Dy (P63/mmc, α, hcp, adiabatic, 298 K) was studied experimentally, and its elastic constant C33 equals 78.71 GPa.
Mg (P63/mmc, Mg type (hcp)) was studied experimentally, and its elastic constant C33 equals 61.5 GPa.
BaSO4 (barite, 298 K) was studied experimentally, and its elastic constant C33 equals 105.48 GPa.
H2O (hexagonal ice, 257 K) was studied experimentally, and its elastic constant C33 equals 14.9 GPa.